Experimental results

formula, source, refractive index
"Al2O3 (R-3c, at 265.2 nm, sapphire, in the basal plane, 297 K)", measured, 1.8336
"Na8Al6Si6O24SO4 (at 589 nm, nosean, approximate, natural mineral)", measured, 1.495
"MgF2 (film, at 1500 nm, indicative, varies with preparation)", measured, 1.348
"Mg2Al2SiO5(OH)4 (at 589 nm, amesite, least principal value)", measured, 1.597
"K2Al6H10(PO4)10(H2O)15 (at 589 nm, middle principal value)", measured, 1.504
"K1.65(NH4)0.35SO4 (at 589 nm, arcanite, natural taylorite, approximate composition, middle principal value)", measured, 1.5037
Ge (at 91165 nm), measured, 4.0063
"Si3N4 (amorphous, film, 260 nm thick slab)", measured, 2.02